K2Na5Fe15(PO4)12(OH)2 (arrojadite, Fe2+, M3,5 site, 28% area, natural mineral, for Fe, 298 K) was studied experimentally, and its quadrupole splitting equals 2.65 mm/s. As measured, Li7Sn3 (two other 2e sites, for Sn, 298 K) is found to have a quadrupole splitting of 1.19 mm/s. As measured, FeAsS (arsenopyrite, main Fe site with 3S3As ligands, natural sample, for Fe) is found to have a quadrupole splitting of 1.09 mm/s. As measured, FeS2 (Pa-3, pyrite, low spin Fe(II), for Fe) is found to have a quadrupole splitting of 0.6 mm/s. Fe2Nb (polycrystal, ε, hexagonal Laves phase, site 2, minority Fe site, for Fe, 300 K) was studied experimentally, and its quadrupole splitting equals 0.43 mm/s. SnS (for Sn) was studied experimentally, and its quadrupole splitting equals 0.89 mm/s. Sr0.7Nd0.3Fe10.7Co0.3O19 (P63/mmc, powder, magnetoplumbite, 4f2 site, nominal Fe-deficient composition, for Fe, 298 K) was studied experimentally, and its quadrupole splitting equals 0.11 mm/s. As measured, Mg0.36Fe0.34Ca0.30SiO3 (augite, Fe2+ at M1 site, natural sample, for Fe, 77 K) is found to have a quadrupole splitting of 2.96 mm/s. As measured, SmFe4B4 (R1+eFe4B4 tetragonal (eta phase), approximate formula, slight rare-earth excess, for Fe, 300 K) is found to have a quadrupole splitting of 0.566 mm/s. As measured, Cd0.99Fe0.01F2 (Fm-3m, fluorite, minority doublet from Fe2+-Fe2+ near-neighbour pairs, about 13% of area, for Fe, 89.9 K) is found to have a quadrupole splitting of 1.735 mm/s. As measured, FeV2O4 (tetragonally distorted spinel, tetrahedral A site, extrapolated to 0 K, for Fe, 0 K) is found to have a quadrupole splitting of 3.15 mm/s. As measured, Fe7S8 (monoclinic pyrrhotite, six-peak spectrum 4, for Fe, 77 K) is found to have a quadrupole splitting of 0.32 mm/s. NaFe(SO4)2 (powder, monoclinic, for Fe, 298 K) was studied experimentally, and its quadrupole splitting equals 0.41 mm/s. As measured, Co2Si (orthorhombic, 57Fe probe, average over two Co sites, for Fe) is found to have a quadrupole splitting of 0.46 mm/s. As measured, Mg1.8Fe0.2SiO4 (olivine, for Fe) is found to have a quadrupole splitting of 3.04 mm/s. AuCl (approximate average, for Au, 4.2 K) was studied experimentally, and its quadrupole splitting equals 4.6 mm/s.